Reported measurements

[measured] Ag (293 K): resistivity = 1.6 μΩ cm
[measured] Al (298 K): resistivity = 2.7 μΩ cm
[measured] Pu (polycrystal, α, residual resistivity subtracted, 80 K): resistivity = 153 μΩ cm
[measured] Rh (fcc, 273 K): resistivity = 4.5 μΩ cm
[measured] Sb (rhombohedral): resistivity = 40 μΩ cm
[measured] Pt (bulk): resistivity = 11 μΩ cm
[measured] Cu57Zr43 (amorphous, metallic glass, 298 K): resistivity = 224 μΩ cm
[measured] Mg (polycrystal, cast pure magnesium): resistivity = 4.4 μΩ cm
[measured] Cu0.235Ni0.765 (25 wt% Cu, 100 K): resistivity = 22 μΩ cm
[measured] MoSi2 (ceramic, 293 K): resistivity = 20 μΩ cm
[measured] Al (conductivity, overhead line conductor): resistivity = 2.8 μΩ cm
[measured] Rh (fcc, about 99.9% purity, 1400 K): resistivity = 31 μΩ cm
[measured] Cu0.83Zn0.17 (tombac, 83% Cu 17% Zn, 293 K): resistivity = 5 μΩ cm
[measured] K (electrical conductivity): resistivity = 7.2 μΩ cm
[measured] Cu (conductivity, conductor-grade copper): resistivity = 1.8 μΩ cm
[measured] Ag (500 K): resistivity = 2.9 μΩ cm